Measurements on CeRu2Ge2 (I4/mmm, ThCr2Si2 type, antiferromagnetic between 8.5 and 7.5 K, ferromagnetic below) yield a Néel temperature of 8.5 K.

Measurements on MnS (P63mc, γ, B4) yield a Néel temperature of 100 K.

By experiment, one obtains for TmAl a Néel temperature of 10 K.

By experiment, one obtains for Er2Fe3Si5 (approximate) a Néel temperature of 2.5 K.

Measurements on Fe0.6005Co0.3995Cl2 (upper of two magnetic transitions) yield a Néel temperature of 17 K.

Measurements on Gd(OH)3 yield a Néel temperature of 0.9 K.

Measurements on FeS (layered hexagonal) yield a Néel temperature of 613 K.

Measurements on Sm (ordering of hexagonal sites) yield a Néel temperature of 106 K.

By experiment, one obtains for GdSi (Pnma, orthorhombic FeB type, bulk) a Néel temperature of 50 K.

Measurements on NdMnO3 (perovskite) yield a Néel temperature of 78 K.

By experiment, one obtains for ErFeO3 (orthorhombic, Fe sublattice ordering, hydrothermal sample) a Néel temperature of 636 K.

By experiment, one obtains for HoMnO3 (P63cm, hexagonal, Mn3+ ordering) a Néel temperature of 76 K.

Measurements on Pr0.6Ca0.4MnO3 yield a Néel temperature of 170 K.

Measurements on MnCl2(H2O)2 (C2/m) yield a Néel temperature of 6.8 K.

By experiment, one obtains for NpFeGa5 (P4/mmm, HoCoGa5 type, upper of two successive transitions) a Néel temperature of 118 K.

By experiment, one obtains for CuO a Néel temperature of 226 K.

Measurements on Mn3B4 yield a Néel temperature of 413 K.

Measurements on GdCoAsO (P4/nmm, polycrystal, approximate; coincides with Co ferromagnetic ordering, at 1 kOe) yield a Néel temperature of 75 K.

By experiment, one obtains for La0.5Sr1.5MnO4 a Néel temperature of 110 K.

By experiment, one obtains for Bi0.15Ca0.85MnO3 a Néel temperature of 126 K.

By experiment, one obtains for Fe2O3 (α (hematite)) a Néel temperature of 980 K.

Measurements on CaMn3V4O12 (quadruple perovskite) yield a Néel temperature of 54 K.

Measurements on CeInAg2 (Fm-3m, L21 Heusler) yield a Néel temperature of 2.2 K.

Measurements on YbAl0.94Fe0.06B4 (β, magnetic transition, antiferromagnetic type presumed) yield a Néel temperature of 9.5 K.